Laboratory data

composition & method & Young's modulus [GPa] \\
\hline
Al2O3 (ceramic, density 3.60 g/cm3, not fully dense) & experiment & 380 \\
Si (Si(100) wafer) & experiment & 131 \\
Mg (99.9+ purity) & experiment & 44.8 \\
Zr0.97Y0.06O2.03 (ceramic, tetragonal, 3 mol% Y2O3 in solid solution) & experiment & 210 \\
Mo (99.9% purity) & experiment & 345 \\
MoS2 (monolayer, CVD-grown, from 2D modulus 171 N/m, in the basal plane) & experiment & 264 \\
PbTiO3 (tetragonal, c domain, out-of-plane polarization, along c) & experiment & 50.3 \\
MgAl2O4 (spinel) & experiment & 273.83 \\
Al2O3 (fibre) & experiment & 380 \\
Fe79P21 (amorphous, at magnetic saturation) & experiment & 130 \\
C (cubic, quasi-isotropic, 298 K) & experiment & 1139.4 \\
Al2O3 (sapphire, 293 K) & experiment & 380 \\
Mg & experiment & 44 \\
Cu (film, electroplated, sulfate bath) & experiment & 108 \\
SiC (β, whisker) & experiment & 480 \\
Re (hexagonal, 298 K) & experiment & 462 \\
Mo (bcc) & experiment & 336.6 \\
Co (polycrystal, 99.6% purity, 473 K) & experiment & 196.13 \\
La & experiment & 34 \\
Ti (α) & experiment & 120.2 \\
Lu2O3 (Ia-3, cubic) & experiment & 180 \\
C (amorphous, film, a-C, sputter-deposited) & experiment & 138.1 \\
PbNb2O6 (ceramic, longitudinal direction, ultrasonic frequency, approximate, 298 K) & experiment & 45 \\
ZnS (Cleartran grade) & experiment & 74.5 \\
SiO2 (amorphous, fiber, tensile) & experiment & 72.4 \\
Al2O3 (sapphire) & experiment & 365 \\
SiO2 (amorphous, quartz glass) & experiment & 71.7 \\
Mo2B5 (Mo2B5 type) & experiment & 672 \\
Al2O3 (ceramic, rhombohedral, 293 K) & experiment & 400 \\
Ti (P63/mmc, polycrystal, α, commercially pure, grade 1) & experiment & 102.7 \\
BN (ceramic, hexagonal, along c, 296 K) & experiment & 33.9 \\
SiC (ceramic, HIPed, B and C sintering additives, 298 K) & experiment & 420 \\